Reported measurements

- Sn (I41/amd, β, 77 K): elastic constant C33 (lab-measured) 100.4 GPa
- KAl3Si3O10(OH)2 (muscovite, 298 K): elastic constant C33 (lab-measured) 59.1 GPa
- ZnO (P63mc, wurtzite): elastic constant C33 (lab-measured) 196 GPa
- TiB2: elastic constant C33 (lab-measured) 439.3 GPa